Experimental results

compound, source, piezoelectric coefficient d24 [pC/N]
Ba2NaNb5O15, measured, 52
NaNO2 (orthorhombic), measured, -20.2
BaMgF4, measured, -1.2
NaNO2 (sign convention uncertain), measured, -20.2
"Pb(Mg0.24Nb0.48Ti0.28)O3 (perovskite, [001]-poled, polydomain, 4mm macroscopic symmetry, 298 K)", measured, 122